| composition | melting point [K], measured |
|---|---|
| CdSe | 1528 |
| CdSe | 1537 |
| Zn | 692.73 |
| Li2SO4 (I) | 1132 |
| COCl2 (III) | 139.19 |
| N2H5Cl (cubic) | 362 |
| TiN1.00 (Fm-3m, B1 (NaCl)) | 3320 |
| YbB66 (uncertainty 100 K) | 2423 |
| Sn | 504.8 |
| CaMgSi2O6 (incongruent) | 1665 |
| Tm (hP) | 1818 |
| KCN | 901.4 |